composition & method & Poisson's ratio \\
\hline
SiO2 (amorphous, quartz glass, quartz glass, >95% SiO2) & experiment & 0.17 \\
La & experiment & 0.288 \\
Se70Ge30 (amorphous, glass) & experiment & 0.277 \\
Cd (isotropic) & experiment & 0.3 \\
CaMg(CO3)2 (dolomite, isotropic polycrystal average) & experiment & 0.3 \\
YBa2Cu3O6.9 (ceramic, orthorhombic, sintered, about 85% dense) & experiment & 0.22 \\
W (1473 K) & experiment & 0.29978 \\
SiO2 (quartz, isotropic polycrystalline average) & experiment & 0.08 \\
MgAl2O4 (isotropic aggregate average, 500 K) & experiment & 0.279 \\
U (polycrystal, α) & experiment & 0.2087 \\
Gd2O3 (cubic, 1273 K) & experiment & 0.267 \\
Al2O3 (trigonal) & experiment & 0.23 \\